Values from experiment

composition	melting point (measured) [°C]
Au (Fm-3m, fcc, IPTS-68)	1060
TiC (Fm-3m, B1 (rock salt))	2940
RbH2PO4 (I, zero-pressure intercept of fitted melting curve, sealed capsule)	292
SiHBr3	-74
LaCrO3 (sample may contain 5 wt% CaCr2O4)	2430
AlCl3 (under own vapour pressure above 1 atm)	192
Ge2Sb2Te5 (approximate)	600
Cs0.7Pb3.5Bi10.6Se20	714
VN	2000
Li2HfCl6	557
Na3PO4(H2O)12	69
GeI4 (Pa-3, cubic)	144
Cu(ClO3)2(H2O)6 (cubic)	65
PF(NCO)2	-55
Sr	772
SnI4 (Pa-3)	144
Pd3Sb	1180
AlI3 (dimeric, approximate)	190
NaEuF4 (incongruent)	825
CdCe2Se4 (I-43d, Th3P4 type)	1430
KCr(SO4)2(H2O)12 (cubic)	89
LiTb(SO4)2 (incongruent)	739
Tl2GeSe2 (incongruent)	457
Cu0.893Ni0.107	1100
CaH2 (orthorhombic, decomposition starts at 600 C)	1000
MgTiO3 (congruent)	1630
NiO (bunsenite)	1960
LiNH2	375
PbI2 (2H)	408
AuSn (δ)	419
CaAl4O7 (incongruent)	1760
WC (film, hexagonal)	2730